VO2 (VO2 (B)) | lab-measured | unit cell b = 3.69 Å
ZrFe2 (Fd-3m, polycrystal, C15 Laves) | lab-measured | unit cell a = 7.074 Å
SrTiO3 (film, strained 10 nm epitaxial film on Sr/Si(100)) | lab-measured | unit cell a = 3.898 Å, c = 3.901 Å
GdCr3S6 (orthorhombic) | lab-measured | unit cell b = 10.97 Å
Cu0.07Li0.92Ti2.05S4 (Fd-3m, powder, spinel) | lab-measured | unit cell a = 9.948 Å
Fe65Al30Ga5 (Pm-3m, B2, 300 K) | lab-measured | unit cell a = 2.897 Å
Ag3P3O9(H2O) | lab-measured | unit cell a = 7.78 Å, b = 9.24 Å, c = 7.78 Å
FeSO4(H2O)4 (rozenite) | lab-measured | unit cell a = 5.97 Å, b = 13.64 Å, c = 7.98 Å
Ni2VSn (Fm-3m, L2_1) | lab-measured | unit cell a = 6.04 Å
SrFe0.975S0.025O3 (Pm-3m, powder, cubic perovskite, oxygen-deficient (3-delta, delta not given), reduced by heating in N2 to 950 C) | lab-measured | unit cell a = 3.923 Å
Cd3As2 (tetragonal) | lab-measured | unit cell a = 12.67 Å, c = 25.48 Å
Na2B4O7(H2O)10 (borax, 298 K) | lab-measured | unit cell a = 11.858 Å, b = 10.674 Å, c = 12.197 Å
Tl2Ba2CuO6 (I4/mmm, Tl-2201, tetragonal) | lab-measured | unit cell a = 3.87 Å, c = 23.28 Å
Y3Sc2Ga3O12 (Ia-3d, garnet, Cr,Nd-doped) | lab-measured | unit cell a = 12.42 Å
AgBiS2 (Fm-3m, high-temperature phase, rock salt, 298 K) | lab-measured | unit cell a = 5.648 Å
Li0.5Fe0.5Cr2O4 (spinel) | lab-measured | unit cell a = 8.288 Å